## K2Mo15S19 (rhombohedral In2Mo15Se19 type)
Experimental results
unit cell: a = 9.36 Å, c = 56.22 Å

## ZnO (hP4)
Experimental results
unit cell: a = 3.25 Å

## LiN2H3BH3 (α, 298 K)
Experimental results
unit cell: a = 5.85 Å, b = 7.47 Å, c = 8.89 Å

## Y2O2S (hexagonal)
Experimental results
unit cell: c = 6.56 Å

## Ba2Zn(P3O9)2(H2O)10
Experimental results
unit cell: a = 26.52 Å, b = 7.62 Å, c = 12.92 Å

## LaGaO3 (R-3c, powder, rhombohedral, 1073 K)
Experimental results
unit cell: a = 5.59 Å

## Pr26Co11.05Ga5.95 (Sm26(CoxGa1-x)17 type)
Experimental results
unit cell: a = 11.87 Å, c = 15.22 Å

## TlOF (I213, cubic)
Experimental results
unit cell: a = 10.77 Å

## CdS (P63mc, wurtzite)
Experimental results
unit cell: a = 4.15 Å, c = 6.74 Å

## Sc5Co4Si10 (P4/mbm, Sc5Co4Si10 type)
Experimental results
unit cell: c = 3.94 Å

## MoN (Fm-3m, film, B1, average of high-Tc sputtered films)
Experimental results
unit cell: a = 4.22 Å

## CeHg (Pm-3m, CsCl type)
Experimental results
unit cell: a = 3.82 Å